Laboratory data

Q: What isomer shift has been measured for NpCl4 (237Np, against NpO2(UO2) source, for Np, 77 K)?
A: 1.7 mm/s.

Task: give the experimental result for K2Fe(Fe(CN)6) (Prussian White, relative to bcc Fe; low-spin Fe(II) site bonded to C, for Fe).
Answer: isomer shift -0.06 mm/s

Task: give the experimental result for EuCl2 (153Eu 103-keV transition, relative to Eu2O3, for Eu, 4.2 K).
Answer: isomer shift 17 mm/s

Task: give the experimental result for KMg1.6Fe1.2Mn0.1Ti0.1AlSi3O10(OH)2 (mica, against Fe metal; octahedral Fe2+, 59% of area, for Fe, 298 K).
Answer: isomer shift 1 mm/s

Q: What isomer shift has been measured for Ba0.1La0.9CoO3 (relative to Fe; low-spin Fe(III) line, 57Co-doped sample as source, for Fe, 300 K)?
A: 0.31 mm/s.

Task: give the experimental result for Sm2O3 (149Sm, relative to SmF3, for Sm).
Answer: isomer shift 0.03 mm/s

Task: give the experimental result for NaSbF6 (relative to 121Sb in SnO2, for Sb, 80 K).
Answer: isomer shift 2 mm/s

Q: What isomer shift has been measured for Mg0.676Fe0.521Al1.773Ti0.018O4 (Fd-3m, spinel, vs room-temperature alpha-iron; Fe3+, larger-area doublet, for Fe, 80 K)?
A: 0.49 mm/s.

Task: give the experimental result for Fe2O3 (γ, relative to Fe metal, first of two sites, for Fe, 298 K).
Answer: isomer shift 0.27 mm/s

Task: give the experimental result for YbFeO3 (against TmAl2, 170Yb, for Yb, 4.1 K).
Answer: isomer shift 0 mm/s

Q: What isomer shift has been measured for EuScO3 (relative to 151Sm(SmF3), for Eu, 297.6 K)?
A: 0.76 mm/s.

Q: What isomer shift has been measured for FeO (against bcc Fe, for Fe, 295 K)?
A: 0.93 mm/s.

Task: give the experimental result for AuSb2 (relative to Au in Pt (197Au, 77 keV), for Au).
Answer: isomer shift 2.2 mm/s

Task: give the experimental result for CsSnCl3 (relative to SnO2, for Sn, 77 K).
Answer: isomer shift 3.4 mm/s

Task: give the experimental result for TeO3 (β, against 125I/Cu, at liquid nitrogen temperature, for Te).
Answer: isomer shift -1.2 mm/s

Task: give the experimental result for SmTe (relative to 149Eu in EuF3 source, for Sm).
Answer: isomer shift -0.72 mm/s

Q: What isomer shift has been measured for EuCl3 (powder, vs EuF3, for Eu, 298 K)?
A: 0.049 mm/s.

Q: What isomer shift has been measured for Ag5Fe3F14 (relative to α-Fe at 300 K, for Fe, 300 K)?
A: 0.45 mm/s.

Task: give the experimental result for FeAl2O4 (Fd-3m, spinel, relative to stainless steel; Fe2+ on A site, for Fe).
Answer: isomer shift 1.1 mm/s

Q: What isomer shift has been measured for EuS (153Eu 103.2 keV, against EuF3, for Eu)?
A: 14 mm/s.

Q: What isomer shift has been measured for Mg2Ca0.5Fe0.5Al1.5Cr0.5Si3O12 (Ia-3d, garnet, relative to Fe; eightfold Fe2+, for Fe, 298 K)?
A: 1.3 mm/s.

Q: What isomer shift has been measured for Fe2O3 (R-3c, hematite, relative to alpha-Fe, natural iron ore, for Fe, 298 K)?
A: 0.38 mm/s.

Q: What isomer shift has been measured for Fe2O3 (hematite, relative to alpha-Fe; hematite in coal coke, for Fe, 298 K)?
A: 0.37 mm/s.

Task: give the experimental result for Al4(Fe(CN)6)3 (relative to metallic iron, for Fe, 300 K).
Answer: isomer shift -0.16 mm/s